Laboratory data

composition	density (measured) [g/cm³]
PuSi2 (α)	9.12
SrLu2S4 (Pnma, CaFe2O4 type)	5.84
MnB (288 K)	6.12
Be3Al2Si6O18 (P6/mcc, beryl, emerald variety, specific gravity)	2.71
LiNO2(H2O)0.5	1.62
NiAl (Pm-3m, B2)	5.85
AuCd (P31m, trigonal, X-ray density, 298 K)	14.02
Lu2SiO5 (C2/c, Ce-doped)	7.41
Pb8OCl6(As2O5)2 (gebhardite)	6.07
Sn (white, tetragonal)	7.28
Zn2B6O11(H2O)3.5 (powder)	2.67
LiF (Fm-3m, NaCl type)	2.64